Laboratory data

formula & method & heat of fusion [kcal/mol] \\
\hline
H2S (I) & experiment & 0.5682 \\
Ar (face-centered cubic) & experiment & 0.281 \\
Mg2Pb & experiment & 9.3 \\
Ta & experiment & 8.7 \\